KI (298 K) was studied experimentally, and its standard entropy equals 104.6 J/(mol K).

As measured, As (grey, 298.15 K) is found to have a standard entropy of 35.1 J/(mol K).

MnF2 (tetragonal, 298 K) was studied experimentally, and its standard entropy equals 93 J/(mol K).

As measured, V2O5 (orthorhombic, 298 K) is found to have a standard entropy of 131 J/(mol K).

As measured, KAl2(PO4)2(OH)(H2O)2 (minyulite, 298 K) is found to have a standard entropy of 294.68 J/(mol K).

As measured, FeBr2 (298.15 K) is found to have a standard entropy of 140.67 J/(mol K).

As measured, AgF(H2O)2 (298 K) is found to have a standard entropy of 168 J/(mol K).

As measured, BaSiO3 (298 K) is found to have a standard entropy of 109.6 J/(mol K).

As measured, BN (graphite type, 298 K) is found to have a standard entropy of 15.4 J/(mol K).

P (white, 298 K) was studied experimentally, and its standard entropy equals 41.11 J/(mol K).

GaSb (cubic, 298 K) was studied experimentally, and its standard entropy equals 76.1 J/(mol K).

As measured, Cu2O (Pn-3m, 298 K) is found to have a standard entropy of 94.27 J/(mol K).

BeS (cubic, 298 K) was studied experimentally, and its standard entropy equals 33.5 J/(mol K).

As measured, SiO2 (tridymite, 298 K) is found to have a standard entropy of 43.3 J/(mol K).

MoO2 (298 K) was studied experimentally, and its standard entropy equals 46.28 J/(mol K).

As measured, Al2SiO5 (kyanite, 298 K) is found to have a standard entropy of 83.5 J/(mol K).

As measured, CuO (tenorite, 298 K) is found to have a standard entropy of 43 J/(mol K).

As measured, CuF2(H2O)2 (298.15 K) is found to have a standard entropy of 151 J/(mol K).

V (298 K) was studied experimentally, and its standard entropy equals 30.89 J/(mol K).

As measured, Na2SiO3 (Cmc21, orthorhombic, 298 K) is found to have a standard entropy of 113.8 J/(mol K).

Si (diamond, 298 K) was studied experimentally, and its standard entropy equals 19 J/(mol K).

Te2Br (298.15 K) was studied experimentally, and its standard entropy equals 147.8 J/(mol K).

B10H14 (crystalline, 298 K) was studied experimentally, and its standard entropy equals 176.56 J/(mol K).

Sr5Nb4O15 (298.15 K) was studied experimentally, and its standard entropy equals 524.5 J/(mol K).